Reported measurements

| compound | Curie temperature [°C], measured |
|---|---|
| Mg0.95Mn0.19Ni0.1Ti0.1Fe1.66O4 (ceramic) | 291 |
| BaFe12O19 (ceramic, hexaferrite) | 450 |
| Ni (Fm-3m, fcc) | 353 |
| Fe72.5Ga27.5 (Im-3m, A2) | 350 |
| Ni0.932Si0.068 | 117 |
| Ni50Fe50 | 480 |
| CrO2 (powder) | 125 |
| Ni0.44Fe0.56 (45 Ni : 55 Fe, taken as weight percent) | 440 |
| Fe2.32Ti0.68O4 | 80 |
| NiFe2O4 (spinel) | 575 |
| Mg0.95Mn0.19Ni0.3Ti0.3Fe1.26O4 (ceramic) | 217 |
| Pr0.3Tb0.7Fe1.7Mn0.2 (Fd-3m, polycrystal, MgCu2 type Laves, melt-spun ribbon, annealed at 500 C) | 357 |
| Mn0.64Zn0.48Fe1.88O4.02 | 73 |
| MnBi (high temperature phase) | 180 |
| MgFe1.38Cr0.62O4 (ceramic, from mixed sulfates calcined 8 h at 1000 C) | 90 |
| LaFe10.99Co0.91Si1.1B0.2 | 20 |